Experimental results

formula	static permittivity (experimental)
Pb0.988(Ti0.48Zr0.52)0.976Nb0.024O3 (ceramic, perovskite, tetragonal, poled, free (constant stress), c = poling axis, along c)	1700
LiGaO2 (constant stress, along b)	6.18
MoO3 (at 10 kHz, 77 K)	12
Al2O3 (R-3c, corundum, at 10 GHz, grade AK4)	9.73
CaMoO4 (ceramic, microwave frequency, sintered with Y2O3-Li2O aid)	9.5
Al2O3 (α, at 1 MHz, along c, 298 K)	11.54
LiIO3 (along Y)	8
Na0.65Ca0.35Al1.35Si2.65O8 (plagioclase, var. andesine, at radio frequencies)	6.2
NaH3(SeO3)2 (approximate, at 200 kHz, along a, 273 K)	75
Al2O3 (ceramic, at 1 kHz, 99% pure, density 3.83 g/cm3, 298 K)	9.4
NH4H2PO4 (at 100 kHz, in the basal plane, 298 K)	55.9
C (diamond, at 100 MHz, 298 K)	5.5
SrLaAlO4 (at 10 GHz, along c, 300 K)	20
CsH3(SeO3)2 (tensor component 22, at 0.1 MHz, 273 K)	63
BaLa4Ti4O15 (P-3c1, ceramic, at 6.96 GHz, 98.4% dense)	44.4
NiWO4 (component 22, 5-500 kHz, along b, 298 K)	13.6